FeOOH (β, akaganéite) by measurement -> monoclinic angle β 90.63 °
KYP4O12 (α) by measurement -> monoclinic angle β 91.19 °
TlOH (monoclinic) by measurement -> monoclinic angle β 91.65 °
Li2MnO3 (monoclinic) by measurement -> monoclinic angle β 99.976 °